Measured properties

When KMnF3 (Pm-3m, perovskite, from Hill average velocities, elastic, 298 K) is measured, the Debye temperature is 408.7 K.
Researchers measured SmS (black, calculated from measured sound velocities, elastic) and found that its Debye temperature is 267 K.
When Mg (P63/mmc, hcp) is measured, the Debye temperature is 320 K.
When NaCl (low-temperature value, near 0 K) is measured, the Debye temperature is 320 K.